By experiment, one obtains for CrBr2(H2O)6 (for Cr, 95 K) an effective paramagnetic moment of 4.94 μB. Measurements on MnSb (P63/mmc, NiAs type, for Mn) yield an effective paramagnetic moment of 4.48 μB. By experiment, one obtains for TmPt2Al3 (Cmmm, YPt2Al3 type, for Tm) an effective paramagnetic moment of 7.69 μB. Measurements on MnO2 (P42/mnm, β, for Mn) yield an effective paramagnetic moment of 5.52 μB. By experiment, one obtains for MnSe (F-43m, β, zincblende, for Mn) an effective paramagnetic moment of 5.4 μB. By experiment, one obtains for KO2 (α, tetragonal, per O2- superoxide ion, for O) an effective paramagnetic moment of 2.08 μB. By experiment, one obtains for UBe13 (for U) an effective paramagnetic moment of 3.1 μB. Measurements on Tb (α, paramagnetic state, for Tb, 298 K) yield an effective paramagnetic moment of 9.77 μB. Measurements on Ce (Fm-3m, γ, fcc, Curie-Weiss fit above 0 °C, for Ce) yield an effective paramagnetic moment of 2.52 μB. Measurements on PuSb2 (Cmce, LaSb2 type, for Pu) yield an effective paramagnetic moment of 0.75 μB. By experiment, one obtains for Gd (α, for Gd, 418 to 623 K) an effective paramagnetic moment of 7.8 μB. Measurements on MnSe2 (Pa-3, cubic, for Mn) yield an effective paramagnetic moment of 5.93 μB. By experiment, one obtains for BaRhF6 (BaGeF6 type, for Rh) an effective paramagnetic moment of 2.06 μB. By experiment, one obtains for CrI2(H2O)6 (for Cr, 295 K) an effective paramagnetic moment of 4.96 μB. By experiment, one obtains for Ce2Ir3Sb4 (Pnma, polycrystal, modified Curie-Weiss fit, 0.1 T, for Ce) an effective paramagnetic moment of 2.5 μB. Measurements on TbPdSb (P63/mmc, CaIn2 type, for Tb) yield an effective paramagnetic moment of 10.2 μB.